| formula | linear thermal expansion coefficient [10⁻⁶/K], experimental |
|---|---|
| Pu (monoclinic, 293 K) | 42.3 |
| KAlSi2O6 (cubic leucite, approximate value, cubic phase) | 3 |